Measured properties

[lab-measured] Fe (ferrite (α, bcc), for C): activation energy of diffusion = 78 kJ/mol
[lab-measured] Hf (α, for Al, 1023 to 1173 K): activation energy of diffusion = 357 kJ/mol